Experimental results

Researchers measured MgAl2O4 (Fd-3m, ceramic, spinel, 573 K) and found that its thermal conductivity is 14.9 W/(m K).
When Si3N4 (ceramic, hot pressed, 298 K) is measured, the thermal conductivity is 29 W/(m K).